Laboratory data

Measurements on Ti (β bcc) yield a melting point of 1670 °C.
Measurements on Bi2O3 yield a melting point of 816 °C.
Measurements on CeAl2 yield a melting point of 1460 °C.
By experiment, one obtains for Ta5Si3 (rounded to nearest 100 °C) a melting point of 2500 °C.